In the laboratory, NiO (bunsenite, 298 K) shows a standard entropy of 38 J/(mol K).
According to lab measurements, MgCO3 (magnesite, 298 K) has a standard entropy of 65.9 J/(mol K).
In the laboratory, Pt5Se4 (298 K) shows a standard entropy of 327.3 J/(mol K).
According to lab measurements, BiCl3 (298 K) has a standard entropy of 184 J/(mol K).